Measured properties

BaTiO3 (rhombohedral, 113 to 174 K) by measurement -> linear thermal expansion coefficient 8.8 10⁻⁶/K
LaB6 (true coefficient, from linear fit in T over 273-973 K, 973 K) by measurement -> linear thermal expansion coefficient 7.95 10⁻⁶/K
SiO2 (tridymite, well-ordered tridymite S, untreated, mean over axes, 293 to 373 K) by measurement -> linear thermal expansion coefficient 26 10⁻⁶/K
Mo (Im-3m, bcc, 2000 K) by measurement -> linear thermal expansion coefficient 9.3 10⁻⁶/K
GaN (hexagonal, in the basal plane) by measurement -> linear thermal expansion coefficient 5.59 10⁻⁶/K
Mg (approximate value) by measurement -> linear thermal expansion coefficient 25 10⁻⁶/K
Al2O3 (along c, 703 K) by measurement -> linear thermal expansion coefficient 9.3 10⁻⁶/K
Cd (P63/mmc, hcp, along c, 293 K) by measurement -> linear thermal expansion coefficient 54 10⁻⁶/K
H2O (ice, 269 K) by measurement -> linear thermal expansion coefficient 50 10⁻⁶/K
Pu (α, along b, 294 to 377 K) by measurement -> linear thermal expansion coefficient 73 10⁻⁶/K
SiC by measurement -> linear thermal expansion coefficient 2.4 10⁻⁶/K
MgO (1073 K) by measurement -> linear thermal expansion coefficient 14.1 10⁻⁶/K